Laboratory data

[experimental] Al55Li35.8Cu9.2 (Frank-Kasper-type quasicrystal, calorimetric): Debye temperature = 341 K
[experimental] CuInTe2 (I-42d, chalcopyrite): Debye temperature = 167 K
[experimental] Zn (from low-temperature heat capacity, calorimetric): Debye temperature = 308 K
[experimental] BaO: Debye temperature = 320 K
[experimental] W (from electrical resistivity, resistivity): Debye temperature = 333 K
[experimental] Sn (tetragonal, from heat capacity at T near half the Debye temperature, calorimetric): Debye temperature = 140 K
[experimental] Xe (fcc): Debye temperature = 64 K
[experimental] MgCNi3 (Pm-3m, cubic anti-perovskite): Debye temperature = 287 K
[experimental] KCl (limit at 0 K, calorimetric): Debye temperature = 235.1 K
[experimental] CrCl3 (for T near half the Debye temperature, calorimetric): Debye temperature = 100 K
[experimental] Pt (effective value at T near half the Debye temperature, calorimetric): Debye temperature = 225 K
[experimental] Th (calorimetric, 0 K): Debye temperature = 170 K
[experimental] FeCl2 (effective value, from Fe-57 recoil-free fraction): Debye temperature = 210 K
[experimental] La0.1Co4Sb12 (skutterudite, nominal composition, measured void occupancy 4.9%, calorimetric): Debye temperature = 280 K
[experimental] ZnSe (F-43m, zinc blende, effective value from Lamb-Mössbauer factor): Debye temperature = 232 K
[experimental] Na (cast sample, may be mixed bcc and hcp phases after cooling, calorimetric, 0.15 to 1 K): Debye temperature = 156 K
[experimental] PbS (elastic): Debye temperature = 212 K
[experimental] Si (low-temperature limit, calorimetric): Debye temperature = 640 K
[experimental] Rb (low-temperature limit, from T^3 specific heat, calorimetric): Debye temperature = 56 K
[experimental] C (Fd-3m, diamond, from heat capacity at T near half the Debye temperature, calorimetric): Debye temperature = 2050 K
[experimental] Dy (from data near half the Debye temperature, calorimetric): Debye temperature = 155 K
[experimental] Cu2O (cuprite, 298 K): Debye temperature = 188 K
[experimental] Ti (calorimetric): Debye temperature = 422 K
[experimental] ZnO (P63mc, wurtzite, elastic, 293 K): Debye temperature = 415.8 K